formula & method & resistivity [μΩ cm] \\
\hline
Ag (Fm-3m, fcc, 293 K) & experiment & 1.62 \\
Co (293 K) & experiment & 5.62 \\
Mg (99.93% purity, 393 K) & experiment & 6.369 \\
Cu (given as conductivity, 298 K) & experiment & 1.69 \\
Pb (293 K) & experiment & 20.684 \\
Tm (ideal, residual resistivity subtracted, 150 K) & experiment & 38 \\
U (99.8% pure, 296 K) & experiment & 32.1 \\
Mg (P63/mmc, hcp, in the basal plane, 298 K) & experiment & 4.48 \\
LaN (298 K) & experiment & 100 \\
CeTiO3 (Pnma, ceramic, sintered, slight oxygen excess 0.01-0.03, 290 K) & experiment & 10000 \\
Au0.5577Pd0.4423 (293 K) & experiment & 18.46 \\
MoSi2 (tetragonal, 193 K) & experiment & 18.9 \\
Ta (373 K) & experiment & 16.7 \\
Bi3Ru3O11 (300 K) & experiment & 2900 \\
Ag (commercially pure, 293 K) & experiment & 1.63 \\
Cd (300 K) & experiment & 6.9 \\